Measured properties

As measured, Ti0.86Mo0.14 (bcc) is found to have a density of 5.3 g/cm³. Cd(NO3)2(H2O)4 was studied experimentally, and its density equals 2.45 g/cm³.